Experimental results

compound & method & resistivity [μΩ cm] \\
\hline
W (1300 K) & experiment & 33 \\
Fe0.737Si0.166Al0.097 (Sendust ribbon) & experiment & 88 \\
Fe (α (bcc), 293 K) & experiment & 9.71 \\
Bi (ideal, residual resistivity subtracted, 295 K) & experiment & 116 \\
TiN (film, low value reached in films) & experiment & 30 \\
Cu (conductivity, 99.90 wt% electrolytic tough pitch) & experiment & 1.7 \\
Pt (293 K) & experiment & 10.64 \\
Gd (P63/mmc, hcp, 298 K) & experiment & 131 \\
TaS3 (orthorhombic, 298 K) & experiment & 320 \\
Ir0.122Pd0.878 (composition converted from weight percent Ir) & experiment & 40 \\
Cu (polycrystal, conductivity, overhead-line conductor grade, 293 K) & experiment & 1.79 \\
Al88Mn12 (icosahedral, rapidly quenched, 298 K) & experiment & 55 \\
Cu0.706Zn0.294 (α (fcc), 70-30 brass by weight, annealed, 293 K) & experiment & 6.2 \\
Mo (Im-3m, bcc, 293 K) & experiment & 5.7 \\
Np (293 K) & experiment & 122.1 \\
La1.85Sr0.15CuO4 (300 K) & experiment & 2700 \\